Laboratory data

Measurements on InP (film, 1.5e+15 carriers per cm³, undoped epitaxial layer, 4000 G, Hall, 77 K) yield an electron mobility of 59800 cm²/(V s). Measurements on CdS (film, 4e+18 carriers per cm³, In-doped, magnetron sputtered) yield an electron mobility of 14 cm²/(V s). Measurements on GaAs (at doping of 1e16 cm-3, 298 K) yield an electron mobility of 6000 cm²/(V s). Measurements on CdIn2S4 (7.2e+15 carriers per cm³, n-type, Hall, 300 K) yield an electron mobility of 35 cm²/(V s). By experiment, one obtains for GaN (Hall, 500 K) an electron mobility of 350 cm²/(V s). By experiment, one obtains for CoSb3 (1e+18 carriers per cm³, skutterudite, 298 K) an electron mobility of 200 cm²/(V s). Measurements on GaN (film, 1.5e+18 carriers per cm³, n-type, Si-doped epitaxial film on sapphire, Hall) yield an electron mobility of 320 cm²/(V s). Measurements on Nd0.1Co4Sb12 (9e+19 carriers per cm³, filled skutterudite, nominal filling, 3.2% void occupancy found) yield an electron mobility of 16 cm²/(V s). Measurements on GaN (film, 4e+16 carriers per cm³, n-type, grown with GaN buffer layer on sapphire, Hall, 300 K) yield an electron mobility of 600 cm²/(V s). Measurements on ZnO (P63mc, film, 1e+20 carriers per cm³, wurtzite, Al- or Ga-doped n-type, approximate, 298 K) yield an electron mobility of 60 cm²/(V s). Measurements on GaP (2.6e+16 carriers per cm³, n-type, solution grown with excess Ga2O3 (O-doped), Hall, 300 K) yield an electron mobility of 135 cm²/(V s). By experiment, one obtains for GaAs (film, 2.7e+13 carriers per cm³, n-type, vapor phase epitaxial, Hall, 300 K) an electron mobility of 8620 cm²/(V s). Measurements on ZnO (film, Al-doped, RF sputtered) yield an electron mobility of 44 cm²/(V s). Measurements on AlSb (F-43m, zincblende, approximate) yield an electron mobility of 200 cm²/(V s). Measurements on ZnS (hexagonal, 300 K) yield an electron mobility of 120 cm²/(V s). Measurements on CdIn2S4 (1.5e+16 carriers per cm³, grown with S excess, Hall, 125 K) yield an electron mobility of 33 cm²/(V s).